Experimental results

[measured] FeSiF6(H2O)6 (low temperature, for Fe): quadrupole splitting = 3.61 mm/s
[measured] FeTiO3 (R-3, ilmenite, Fe2+, for Fe, 4.2 K): quadrupole splitting = 1.44 mm/s
[measured] Nd13.5Fe44.5B42 (for Fe, 4.2 K): quadrupole splitting = 0.54 mm/s
[measured] Fe(ClO4)2(H2O)6 (for Fe, 100 K): quadrupole splitting = 3.48 mm/s
[measured] Cs3Fe(CN)6 (for Fe): quadrupole splitting = 0.5 mm/s
[measured] TmFe4B (6i site, for Fe, 77 K): quadrupole splitting = 0.03 mm/s
[measured] (NH4)2FeCl5(H2O) (for Fe, 200 K): quadrupole splitting = 0.32 mm/s
[measured] Sb2O3 (powder, cubic, given as e2qQ, for Sb, 78 K): quadrupole splitting = 18.6 mm/s
[measured] Gd(Fe0.83Al0.17)12 (I4/mmm, ThMn12 type, subspectrum II, tentatively 8f site, annealed, error 0.04, for Fe, 298 K): quadrupole splitting = 0.07 mm/s
[measured] Fe4N (film, γ', 21.5 T sextet, for Fe, 298 K): quadrupole splitting = 0.19 mm/s
[measured] FePO4(H2O)2 (strengite, Fe3+, second sample, doublet of 35% area, for Fe): quadrupole splitting = 0.55 mm/s
[measured] FeOOH (β, one of two Fe components, lower isomer shift, for Fe, 300 K): quadrupole splitting = 0.55 mm/s
[measured] YCo12B6 (18g site, 0.5 wt% 57Fe, for Fe, 298 K): quadrupole splitting = 0.63 mm/s
[measured] Gd2Fe14B (8j1 site, for Fe, 298 K): quadrupole splitting = 0.14 mm/s
[measured] CaFe3Si2O8(OH) (ilvaite, Fe2+, area fraction 0.35, for Fe, 298 K): quadrupole splitting = 2.01 mm/s
[measured] Mn1.98Fe0.02Sb (from magnetically split spectrum, depends on spin direction, for Fe, 300 K): quadrupole splitting = 0.12 mm/s
[measured] Mg0.44Fe0.20Ca0.36SiO3 (augite, Fe2+ at M1 site, heated at 1000 C, for Fe, 77 K): quadrupole splitting = 2.92 mm/s
[measured] CsFeF3 (first of two Fe sites, for Fe, 298 K): quadrupole splitting = 1.55 mm/s
[measured] CaLaBa(Cu0.97Fe0.03)3O7 (P4/mmm, polycrystal, tetragonal, species C, chain site square pyramid, aged 12 years, for Fe, 298 K): quadrupole splitting = 1.24 mm/s
[measured] Mg1.678Fe0.273Mn0.016Ca0.021Ti0.001Cr0.018Si1.982Al0.012O6 (orthopyroxene, Fe2+ at M2 site, for Fe, 80 K): quadrupole splitting = 2.13 mm/s
[measured] NaMg1.6Fe1.4Al6(BO3)3Si6O18(OH)4 (R3m, tourmaline (dravite-schorl), Fe2+ at Y site, doublet of 22.9% area, for Fe, 298 K): quadrupole splitting = 2.473 mm/s
[measured] FeSi2 (Cmce, beta, second doublet, for Fe, 850 K): quadrupole splitting = 0.4 mm/s
[measured] Ru(NH3)5(N2)Cl2 (for Ru, 4.2 K): quadrupole splitting = 0.2 mm/s
[measured] GdIr2 (for Ir): quadrupole splitting = 3.58 mm/s